Values from experiment

compound	unit cell (lab-measured)
DyBa2Cu3O6.82 (orthorhombic 123)	a = 3.828 Å, b = 3.889 Å, c = 11.668 Å
(CaO)3(Fe2O3)(CaHBO3)(H2O)10 (dried at 35% relative humidity)	a = 5.959 Å, c = 48.299 Å
Na3.12Eu2.88AlP4 (hexagonal, 200 K)	a = 9.322 Å, c = 7.288 Å
K0.5Ce0.5WO4 (I41/a, scheelite)	a = 5.386 Å, c = 11.941 Å
TmAs (Fm-3m, NaCl type)	a = 5.711 Å
SiC (α)	a = 3.082 Å, c = 15.112 Å
Sn (β (tetragonal))	a = 5.832 Å, c = 3.182 Å
WS2 (3R)	a = 3.16 Å, c = 18.45 Å